Values from experiment

Task: give the experimental result for Bi0.5Sr0.5Fe0.5Cr0.25Nb0.25O3 (double perovskite, spin-frustrated ferromagnet).
Answer: Curie temperature 470 K

Q: What Curie temperature has been measured for Pr0.8Ca0.2CoO3 (Pnma, orthorhombic perovskite)?
A: 15 K.

Task: give the experimental result for TbCoC2.
Answer: Curie temperature 30 K

Q: What Curie temperature has been measured for FeMn2O4?
A: 390 K.

Q: What Curie temperature has been measured for Pr2Fe17N2.5 (R-3m, Th2Zn17 type)?
A: 728 K.

Q: What Curie temperature has been measured for Ni47.75Mn37.05In15.20 (austenite, austenite phase, at 200 Oe)?
A: 297 K.

Task: give the experimental result for Ni (approximate, spectrographically standardized nickel).
Answer: Curie temperature 633.2 K

Q: What Curie temperature has been measured for La0.8Na0.2Mn0.97Bi0.03O3?
A: 320 K.

Q: What Curie temperature has been measured for Fe82B12Si6 (amorphous, stress relieved at 620 K)?
A: 610 K.

Task: give the experimental result for CoS2 (Pa-3, pyrite).
Answer: Curie temperature 130 K

Q: What Curie temperature has been measured for Ca2MnReO6 (P21/c, double perovskite)?
A: 110 K.

Task: give the experimental result for La0.7Sr0.3MnO3.
Answer: Curie temperature 369 K

Q: What Curie temperature has been measured for Fe3GeTe2 (monolayer)?
A: 20 K.

Q: What Curie temperature has been measured for Fe3O4 (approximate value)?
A: 850 K.

Task: give the experimental result for (Gd0.15Co0.85)0.85Mo0.15 (amorphous).
Answer: Curie temperature 390 K

Q: What Curie temperature has been measured for Dy0.5Ho0.5Al2 (listed as T_C or temperature of peak magnetocaloric effect)?
A: 46 K.

Task: give the experimental result for Tb (transition from helical antiferromagnet to collinear ferromagnet).
Answer: Curie temperature 219 K

Q: What Curie temperature has been measured for Co2TiSi (Fm-3m, L2_1)?
A: 375 K.

Q: What Curie temperature has been measured for FePt (P4/mmm, L1_0, bulk, approximate)?
A: 750 K.

Task: give the experimental result for Ba0.5La0.5Fe12O19 (P63/mmc, magnetoplumbite).
Answer: Curie temperature 710 K

Q: What Curie temperature has been measured for TmCuSi (P63/mmc, Ni2In type)?
A: 9 K.

Q: What Curie temperature has been measured for UCoGe (approximate)?
A: 3 K.

Task: give the experimental result for Mn2CoAl (F-43m, film, inverse Heusler, on thermally oxidized Si).
Answer: Curie temperature 550 K

Task: give the experimental result for CoFe2O4 (inverse spinel).
Answer: Curie temperature 790 K